Measured properties

Zr (293 K) | experimental | resistivity 38.9 μΩ cm
Pd (printed as electrical conductivity, 293 K) | experimental | resistivity 9.8 μΩ cm
Cu0.046Ni0.954 (5 wt% Cu, 300 K) | experimental | resistivity 12.9 μΩ cm
Fe0.961Si0.039 (nominal 2% Si by weight) | experimental | resistivity 41 μΩ cm
Mg (conductivity, free of zinc, 371.7 K) | experimental | resistivity 5.99 μΩ cm
W0.752Re0.248 (W-25 wt% Re) | experimental | resistivity 27.43 μΩ cm
Fe0.38Cr0.62 (solid solution, maximum of alloy series, near 60 wt% Cr) | experimental | resistivity 53 μΩ cm
Fe0.9905Ni0.0095 (400 K) | experimental | resistivity 18.7 μΩ cm
Fe0.942Si0.058 (polycrystal, wrought, nominal Fe-3% Si by weight) | experimental | resistivity 50 μΩ cm
Fe (bcc, 293 K) | experimental | resistivity 9.7 μΩ cm
NiSi2 (film, approximate, thin film) | experimental | resistivity 35 μΩ cm
ZrSi2 (film, typical value for thermally formed silicide) | experimental | resistivity 35 μΩ cm
Sc1.37S2 | experimental | resistivity 300 μΩ cm
WTe2 (Pmn21, polycrystal, orthorhombic) | experimental | resistivity 1500 μΩ cm
Zn (P63/mmc, hcp, 291 K) | experimental | resistivity 6.06 μΩ cm
ThN (high-density zone-melted, interpolated between measurements, 300 K) | experimental | resistivity 17.04 μΩ cm
Cd (295 K) | experimental | resistivity 7.27 μΩ cm
NbB2 (hexagonal) | experimental | resistivity 34 μΩ cm
WSi2 (film, lowest reported thin-film value, 295 K) | experimental | resistivity 27 μΩ cm
Ag0.899Pd0.101 (polycrystal, annealed) | experimental | resistivity 5.9 μΩ cm
Zn (273 K) | experimental | resistivity 5.74 μΩ cm
Sc (α, 298 K) | experimental | resistivity 56.2 μΩ cm
Er (ideal, residual resistivity subtracted, 273 K) | experimental | resistivity 77 μΩ cm
Gd (293 K) | experimental | resistivity 132 μΩ cm